Reported measurements

AgCl (for Ag) | experimental | Frenkel pair formation energy 155 kJ/mol